compound, source, Schottky barrier for electrons [eV]
"CdTe (n-type, clean surface, approximate; one of two values found, with Au)", experimental, 0.9
"Si ((110) face, n-type, epitaxial, 7-fold {111}A interface, with NiSi2)", experimental, 0.65
"HfO2 (film, from band gap minus valence band offset, with Pt)", experimental, 3.3
"SiO2 (amorphous, film, thermal oxide on (100) Si, with Mg)", experimental, 2.5
"Si ((111) face, epitaxial type B (twinned) NiSi2, with NiSi2)", experimental, 0.8
"GaN (n-type, with Ni, 298 K)", experimental, 0.66
"TiO2 (approximate, junction annealed in air at 250 C, with Pt)", experimental, 0.9
"GaAs ((110) face, n-type, air-exposed cleaved surface, after 370 C anneal, with Cr, I-V)", experimental, 0.76
"Ge (n-type, highest reported value, with Co, 300 K)", experimental, 0.5
"GaN ((0001) face, chemically cleaned, air-exposed surface, with Pt)", experimental, 1.1
"GaAs (after RTA, ideality factor 1.14, with TiSi1.4)", experimental, 0.8
"Si (n-type, with NiSi2)", experimental, 0.7